Experimental results

CrO3 (Ama2, orthorhombic, 298 K) by measurement -> formation enthalpy -589.5 kJ/mol
FeAl2 (298 K) by measurement -> formation enthalpy -81.46 kJ/mol
NaAlSi2O6 (C2/c, jadeite, assessed for consistency with phase equilibria, 298 K) by measurement -> formation enthalpy -3025.1 kJ/mol
CdS (298 K) by measurement -> formation enthalpy -161.92 kJ/mol
Fe3W2 (298 K) by measurement -> formation enthalpy -31.38 kJ/mol
Cs2U2O7 (recalculated with revised auxiliary data, 298.15 K) by measurement -> formation enthalpy -3225.5 kJ/mol
Fe2O3 (R-3c, hematite, 298 K) by measurement -> formation enthalpy -822.7 kJ/mol
InSb (298 K) by measurement -> formation enthalpy -31.13 kJ/mol
Mo4O11 (mP60, derived from peritectic phase equilibrium, 298.15 K) by measurement -> formation enthalpy -2834 kJ/mol
MgSiO3 (clinoenstatite, 298.15 K) by measurement -> formation enthalpy -1547.8 kJ/mol
Cu3TlTe2 (298 K) by measurement -> formation enthalpy -117 kJ/mol
Ti5Si3 (hexagonal, 298 K) by measurement -> formation enthalpy -579.5 kJ/mol
NH4NO3 (solid, 298 K) by measurement -> formation enthalpy -365.1 kJ/mol
KO2 (298.15 K) by measurement -> formation enthalpy -284.51 kJ/mol
TiB (orthorhombic, 298 K) by measurement -> formation enthalpy -160.2 kJ/mol
CsI (Pm-3m, B2, 298 K) by measurement -> formation enthalpy -336.7 kJ/mol
FeO (298 K) by measurement -> formation enthalpy -263.68 kJ/mol
CsF (298 K) by measurement -> formation enthalpy -554.7 kJ/mol
TlBr (298 K) by measurement -> formation enthalpy -172.7 kJ/mol
FeS by measurement -> formation enthalpy -98.64 kJ/mol
Mg12Si4O19(OH)2 (phase B, 298 K) by measurement -> formation enthalpy -11170 kJ/mol
Cs2U2O7 (recalculated with revised auxiliary data, 298.15 K) by measurement -> formation enthalpy -3220.1 kJ/mol
SO3 (monoclinic α, 298 K) by measurement -> formation enthalpy -455 kJ/mol
MgSiO3 (I, 298.15 K) by measurement -> formation enthalpy -1548.9 kJ/mol